Measured properties

[experimental] YbSi1.4 (orthorhombic Cmcm average structure, small average cell): unit cell = a = 4.159 Å, b = 23.51 Å, c = 3.775 Å
[experimental] Nb (Im-3m, bcc, hydrogen-free, 293 K): unit cell = a = 3.301 Å
[experimental] Cs2AgCl3 (K2CuCl3 type): unit cell = a = 13.19 Å, b = 13.74 Å, c = 4.57 Å
[experimental] Li3TaO4 (β (low-temperature)): unit cell = c = 9.344 Å
[experimental] Th2N2Bi (I4/mmm, (Na,Bi)2O2Cl type): unit cell = a = 4.075 Å, c = 13.62 Å
[experimental] Cu5FeS4 (powder, cubic metastable bornite, slowly cooled, coexisting with chalcopyrite phases): unit cell = a = 10.939 Å
[experimental] BaMoO3 (perovskite, cubic or pseudocubic cell): unit cell = a = 4.04 Å
[experimental] PrVO3 (GdFeO3 type): unit cell = b = 5.59 Å
[experimental] Ni3(AsO4)2 (monoclinic): unit cell = a = 10.17 Å, b = 9.55 Å, c = 5.77 Å
[experimental] Eu10(AsO4)6(OH)2 (P63/m, apatite): unit cell = a = 9.995 Å, c = 7.345 Å
[experimental] NH2OH(HCl): unit cell = a = 7.288 Å, b = 5.947 Å, c = 6.955 Å
[experimental] V(PO3)3: unit cell = a = 13.223 Å, b = 6.38 Å, c = 10.643 Å
[experimental] Na2O (cubic): unit cell = a = 5.561 Å
[experimental] Co4GaGe3 (P213, B20): unit cell = a = 4.63 Å
[experimental] Nb0.6Ir0.4 (P42/mnm, σ-phase): unit cell = a = 9.842 Å, c = 5.045 Å
[experimental] YFeO3 (orthorhombic, 298 K): unit cell = a = 5.28 Å, b = 5.59 Å, c = 7.6 Å